As measured, LiCoSbO4 (spinel with superstructure) is found to have a unit cell of a = 8.56 Å.
AlN (wurtzite) was studied experimentally, and its unit cell equals a = 3.11 Å, c = 4.98 Å.
As measured, Se (P3121, γ) is found to have a unit cell of a = 4.36 Å, c = 4.96 Å.
As measured, ZnAl2(SO4)4(H2O)22 (dietrichite) is found to have a unit cell of a = 6.24 Å, b = 24.43 Å, c = 21.38 Å.
As measured, TmH2 (fcc) is found to have a unit cell of a = 5.09 Å.
UAlFe (P-62m, Fe2P type) was studied experimentally, and its unit cell equals c = 3.98 Å.
Pb14.6Sb14.4O0.2S36 (chovanite, monoclinic) was studied experimentally, and its unit cell equals a = 48.29 Å.
Fe2O3 (γ, maghemite, defect inverse spinel, approximate) was studied experimentally, and its unit cell equals a = 8.35 Å.
As measured, AlN (fully relaxed) is found to have a unit cell of a = 3.11 Å, c = 4.98 Å.
NaAlSi3O8 (high albite, 298 K) was studied experimentally, and its unit cell equals a = 8.16 Å, b = 12.87 Å, c = 7.11 Å.
AlOCl (powder, AlOCl type, orthorhombic) was studied experimentally, and its unit cell equals a = 5.5 Å, b = 8.23 Å, c = 4.92 Å.
As measured, NbC (face-centred cubic) is found to have a unit cell of a = 4.45 Å.
As measured, Yb5Ir4Si10 (P4/mbm, Sc5Co4Si10 type) is found to have a unit cell of a = 12.5 Å, c = 4.18 Å.
K3Yb(BO(OH)2)2(HPO4)2 (R-3) was studied experimentally, and its unit cell equals a = 5.68 Å, c = 36.59 Å.
SmO0.85F0.15FeAs (P4/nmm, powder, tetragonal) was studied experimentally, and its unit cell equals a = 3.93 Å, c = 8.49 Å.
As measured, Zr2Fe3Ge (P63/mmc, MgZn2 type) is found to have a unit cell of a = 5.02 Å, c = 8.17 Å.
CaAl2Si2O8 (anorthite, triclinic primitive cell) was studied experimentally, and its unit cell equals a = 8.18 Å, b = 12.88 Å, c = 14.17 Å.
As measured, YBa2Cu3O7.04 (ceramic, orthorhombic) is found to have a unit cell of a = 3.81 Å, b = 3.88 Å, c = 11.65 Å.
K2CrO4 (tarapacaite) was studied experimentally, and its unit cell equals a = 5.93 Å, b = 10.42 Å, c = 7.63 Å.
As measured, SrAl1.9YbSi2.1O1.9N5.1 (hexagonal) is found to have a unit cell of a = 6.06 Å, c = 9.83 Å.
MgSO4(H2O) (kieserite) was studied experimentally, and its unit cell equals a = 6.89 Å, b = 7.61 Å, c = 7.63 Å.
As measured, GdRh5 (P6/mmm, CaZn5 type, low-temperature form) is found to have a unit cell of a = 5.17 Å, c = 4.31 Å.
As measured, F2 (Pm-3n, β, cubic, disordered, stable 45.55-53.54 K) is found to have a unit cell of a = 6.67 Å.
CuSiO2(OH)2 (dioptase (phenacite type)) was studied experimentally, and its unit cell equals a = 14.61 Å, c = 7.8 Å.